Values from experiment

When SrFeO3 (perovskite, helical spin structure) is measured, the magnetic order is antiferromagnetic.
Researchers measured MnCl2(H2O)4 and found that its magnetic order is antiferromagnetic.
Researchers measured LaCrO3 (perovskite) and found that its magnetic order is antiferromagnetic.
Researchers measured Cu0.5Fe2.5O4 (Fd-3m, polycrystal, spinel, quenched from 1150 °C) and found that its magnetic order is ferrimagnetic.
Researchers measured Fe2O3 (γ, maghemite, spinel) and found that its magnetic order is ferrimagnetic.
When MnBi4Te7 (P-3m1) is measured, the magnetic order is antiferromagnetic.
Researchers measured Fe2O3 (R-3c, hematite, below Morin transition near 264 K; weakly ferromagnetic above) and found that its magnetic order is antiferromagnetic.
When Fe3GeTe2 (two-dimensional, metallic) is measured, the magnetic order is ferromagnetic.
Researchers measured (NH3)K3C60 (face-centred orthorhombic) and found that its magnetic order is antiferromagnetic.
When (Ba0.98Sr0.02)4Ir3O10 is measured, the magnetic order is antiferromagnetic.
When FeCl2 (hexagonal layer) is measured, the magnetic order is antiferromagnetic.
When MnFe0.82Co0.13P0.51Si0.45B0.04 is measured, the magnetic order is ferromagnetic.
When La0.7Sr0.3Mn0.85Nb0.15O3 is measured, the magnetic order is ferromagnetic.
When EuFeO3 (perovskite) is measured, the magnetic order is antiferromagnetic.
When USb (type I) is measured, the magnetic order is antiferromagnetic.
When TbPd3S4 (Pm-3n, NaPt3O4 type, zero field, collinear, k = (1,0,0)) is measured, the magnetic order is antiferromagnetic.